Values from experiment

WCl4 (orthorhombic) | experimental | density 4.6 g/cm³
Cu (polycrystal, wire softened by heating and water quenching) | experimental | density 8.9 g/cm³
B4C (ceramic, rhombohedral, hot pressed, zero porosity) | experimental | density 2.5 g/cm³
KNd(SO4)2 (P-1, triclinic) | experimental | density 3.8 g/cm³
YB6 | experimental | density 3.7 g/cm³
Ge (cubic, 298 K) | experimental | density 5.3 g/cm³
SrAl3(PO4)(SO4)(OH)6 (R-3m, svanbergite, calculated from unit cell) | experimental | density 3.2 g/cm³
LiY(WO4)2 (wolframite type) | experimental | density 6.7 g/cm³
InI | experimental | density 5.3 g/cm³
(NH4)2Mg(MoO4)2(H2O)2 (P21/c, kröhnkite type) | experimental | density 2.6 g/cm³
Mn2SiO4 (Pnma, olivine) | experimental | density 4.1 g/cm³
AgSbTe2 (actual composition may be Ag19Sb29Te52) | experimental | density 7.1 g/cm³